Q: What melting point has been measured for Al6Si2O13 (orthorhombic)?
A: 1920 °C.

Q: What melting point has been measured for Cu2O (cuprite)?
A: 1236 °C.

Q: What melting point has been measured for CsI (Tl-doped scintillator)?
A: 621 °C.

Task: give the experimental result for CdS (under 3.8 atm vapour pressure).
Answer: melting point 1475 °C